## CaSiO3 (for Ca)
Experimental results
activation energy of diffusion: 468 kJ/mol

## SiO2 (amorphous, vitreous silica, molecular diffusion, D = D'T exp(-Q/RT), for Ar)
Experimental results
activation energy of diffusion: 111 kJ/mol

## Ti0.869Fe0.131 (for Nb, 1173 to 1373 K)
Experimental results
activation energy of diffusion: 234.5 kJ/mol

## MgO (for Ba, 2173 to 2723 K)
Experimental results
activation energy of diffusion: 340 kJ/mol